{"formula": "Ni(IO3)2(H2O)2", "source": "measured", "Néel temperature [K]": 3.1}
{"formula": "GdAlO3 (Pnma, orthorhombic)", "source": "measured", "Néel temperature [K]": 3.9}
{"formula": "Nb2Co4O9 (powder)", "source": "measured", "Néel temperature [K]": 27}
{"formula": "Fe3F8(H2O)2 (Fe3+ sublattice orders; Fe2+ sublattice orders only below 35 K)", "source": "measured", "Néel temperature [K]": 157}
{"formula": "MnPd3 (I4/mmm, tetragonal)", "source": "measured", "Néel temperature [K]": 220}
{"formula": "NdRh4B4 (upper of two antiferromagnetic transitions)", "source": "measured", "Néel temperature [K]": 1.2}
{"formula": "ZnCr2O4 (Fd-3m, spinel)", "source": "measured", "Néel temperature [K]": 12}
{"formula": "BaCoF4", "source": "measured", "Néel temperature [K]": 70}